[experimental] MgO (polycrystal): shear modulus = 129 GPa